formula	activation energy of diffusion (experimental) [kcal/mol]
MgO (extrinsic, migration energy, for Cr)	68
NiCr2O4 (for Fe)	61
Ag0.9911Sb0.0089 (for Ag, 823 to 1173 K)	43
Ag0.958Sn0.042 (for Ag, 973 to 1103 K)	40
Zr0.85Ca0.15O1.85 (Fm-3m, fluorite, for O)	29
Ni (self-diffusion, for Ni)	66
U0.9Zr0.1 (polycrystal, for U, 1073 to 1313 K)	22
Ni0.594Co0.192Mn0.214 (for Co, 1273 to 1523 K)	60
Ru0.7W0.3 (interdiffusion, from highest temperatures, for Ru)	50
Co0.799Ni0.201 (for Ni, 1333 to 1519 K)	66
Li (polycrystal, purity listed as 92.5%, for Zn, 333 to 448 K)	13
U (Cmcm, alpha, for H, 663 to 903 K)	11